## V (main high-energy loss peak)
Experimental results
bulk plasmon energy: 21 eV

## Na (at zero wave vector)
Experimental results
bulk plasmon energy: 5.7 eV

## C60 (film, fullerite, pi and sigma electron plasmon)
Experimental results
bulk plasmon energy: 25.5 eV

## Al (approximate value)
Experimental results
bulk plasmon energy: 15 eV

## InSb (amorphous)
Experimental results
bulk plasmon energy: 13.2 eV

## Ni4Ti3 (R-3, precipitate in B2 NiTi matrix)
Experimental results
bulk plasmon energy: 21.7 eV

## Ge (approximate value)
Experimental results
bulk plasmon energy: 17 eV

## Be
Experimental results
bulk plasmon energy: 19.2 eV